By experiment, one obtains for CoSO4(H2O)7 (298 K) a formation enthalpy of -2980 kJ/mol.